Reported measurements

Measurements on AgCl yield a formation enthalpy of -30.13 kcal/mol.
By experiment, one obtains for LiNO3 (298 K) a formation enthalpy of -115.35 kcal/mol.
By experiment, one obtains for BaCrO4 (298 K) a formation enthalpy of -342.2 kcal/mol.
By experiment, one obtains for MnBr2 (298 K) a formation enthalpy of -90.7 kcal/mol.
By experiment, one obtains for CuF2 (298 K) a formation enthalpy of -128 kcal/mol.
Measurements on KBrO4 (298 K) yield a formation enthalpy of -68.7 kcal/mol.
Measurements on RbI (Fm-3m, NaCl type, 298 K) yield a formation enthalpy of -78.5 kcal/mol.
Measurements on MoO3 yield a formation enthalpy of -181.5 kcal/mol.
By experiment, one obtains for WO2 (291 K) a formation enthalpy of -130.5 kcal/mol.
Measurements on PbO2 (β, 298 K) yield a formation enthalpy of -66.12 kcal/mol.
By experiment, one obtains for PBr5 (relative to white phosphorus, 298 K) a formation enthalpy of -60.6 kcal/mol.
Measurements on In2S3 (SOL-A, 298 K) yield a formation enthalpy of -85 kcal/mol.
Measurements on Al2O3 (298 K) yield a formation enthalpy of -401 kcal/mol.
Measurements on CsF (298 K) yield a formation enthalpy of -131.5 kcal/mol.
By experiment, one obtains for ZrBr2 (298 K) a formation enthalpy of -96.7 kcal/mol.
By experiment, one obtains for KNCS (thiocyanate) a formation enthalpy of -48.02 kcal/mol.